In the laboratory, Fe2(PO4)O (α, Fe(III) site, relative to α-iron, for Fe, 100 K) shows an isomer shift of 0.54 mm/s. In the laboratory, Y1.5Gd1.5Al0.2Cr0.2Fe4.6O12 (Ia-3d, powder, garnet, against α-Fe at room temperature; tetrahedral (d) site, for Fe, 298 K) shows an isomer shift of 0.11 mm/s. According to lab measurements, Ba0.5Dy0.5CoO3 (orthorhombic, low-energy line, 57Co-doped sample as source, against 310 stainless steel, for Fe, 110 K) has an isomer shift of 0.12 mm/s. In the laboratory, Fe3O4 (magnetite, relative to alpha-Fe; sextet with 46.0 T field, for Fe, 300 K) shows an isomer shift of 0.68 mm/s. According to lab measurements, Rb4Sn(HPO3)3 (relative to α-Sn, for Sn) has an isomer shift of 0.83 mm/s. In the laboratory, EuRh2 (153Eu 103-keV transition, relative to Eu2O3, for Eu, 4.2 K) shows an isomer shift of -2.1 mm/s. In the laboratory, GdCo1.4Fe2.6B (6i site, relative to alpha-Fe, for Fe, 298 K) shows an isomer shift of 0.04 mm/s. According to lab measurements, Ag2CdSnSe4 (relative to BaSnO3 source, for Sn) has an isomer shift of 1.5 mm/s.